{"formula": "Al (99.5% purity, soft, 293 K)", "source": "measured", "resistivity [μΩ cm]": 2.86}